Experimental results

In the laboratory, BaMnF4 (298 K) shows a piezoelectric coefficient e24 of 0.36 C/m².